Values from experiment

| compound | isomer shift [mm/s], experimental |
|---|---|
| NpF3 (relative to NpO2, for Np) | 41 |
| SnNbSe2 (against BaSnO3, for Sn, 300 K) | 2.86 |
| Ca1.5GdTh0.5ZrFe4O12 (garnet, relative to alpha-Fe, tetrahedral site, for Fe, 298 K) | 0.192 |
| Fe3O4 (powder, magnetite, spinel, against alpha-Fe, A site, prepared from ferrous sulfate, for Fe) | 0.28 |
| MgFeSiO4 (Pnma, powder, olivine, Fe2+ at M1, against alpha-Fe at room temperature, annealed at 800 C, for Fe, 573 K) | 0.94 |
| Fe3O4 (against bcc Fe; B site, Fe(II, III), for Fe, 298 K) | 0.67 |
| Cs2RuBr5(NO) (relative to Ru metal, for Ru, 4.2 K) | -0.47 |
| K2FeF5 (powder, relative to iron metal at room temperature, for Fe, 133 K) | 0.49 |
| FeCrO3 (α (haematite), relative to natural iron, sextet, for Fe, 300 K) | 0.29 |
| SnMn2O4 (Fd-3m, inverse spinel, against SnO2, approximate, for Sn) | 0.1 |
| Sn (dilute Au impurity in host (197Pt-doped), relative to Au metal, for Au, 4.2 K) | 4.3 |
| (Fe0.77Al0.23)2O3 (Fe3+, relative to Fe foil, for Fe) | 0.38 |
| K2Pt(CN)4Br0.30(H2O)3 (relative to 195Au in Pt metal source at 4.2 K, for Pt, 4.2 K) | -1.68 |
| SnBr2 (relative to BaSnO3 source at room temperature, for Sn, 80 K) | 3.95 |
| SrFe9Cr3O19 (4f1 site, relative to Rh, paramagnetic, for Fe, 800 K) | 0.01 |
| NiTiO3 (relative to Fe metal; dilute Fe probe, for Fe, 298 K) | 1.06 |
| RbSnF3 (against alpha-Sn, for Sn, 80 K) | 0.97 |
| Fe4(Fe(CN)6)3 (Prussian blue, high-spin Fe3+ site, relative to iron metal at room temperature, for Fe, 77 K) | 0.49 |
| YSr2Cu2.78Fe0.01(SO4)0.21O7 (Pmmm, polycrystal, vs metallic Fe at RT; species A, fourfold planar Cu(1) site, for Fe, 298 K) | 0.069 |
| NpBr3 (relative to NpO2, for Np, 4.2 K) | 41 |
| PbTe (125Te, against ZnTe, for Te) | 0 |
| Fe2O3(H2O)2 (relative to sodium nitroprusside (SNP), for Fe) | 0.62 |
| Sr2FeMoO6 (polycrystal, tetragonal double perovskite, against metallic iron; mis-site Fe on Mo site, annealed 1300 C, for Fe, 10 K) | 0.51 |
| FeOOH (β, against alpha-Fe; doublet of 61.4% area, for Fe, 298 K) | 0.38 |